Experimental results

- LaMn2Si2 (I4/mmm, ThCr2Si2 type): Curie temperature (lab-measured) 305 K
- FeTe (hexagonal, 4 nm thick CVD nanoplate): Curie temperature (lab-measured) 170 K
- Er3Fe5O12 (Ia-3d, garnet): Curie temperature (lab-measured) 556 K
- NpB2 (polycrystal): Curie temperature (lab-measured) 99.5 K
- Fe1.78Ge (P63/mmc, Ni2In type (B8_2), approximate): Curie temperature (lab-measured) 480 K
- Dy (hexagonal, helical antiferromagnetic to ferromagnetic transition): Curie temperature (lab-measured) 87 K
- Mn2Ge2Cu: Curie temperature (lab-measured) 612 K
- Mn3SbN (perovskite, first-order transition, tetragonal below): Curie temperature (lab-measured) 360 K